formula, source, density [g/cm³]
Ru (printed as specific gravity), measured, 12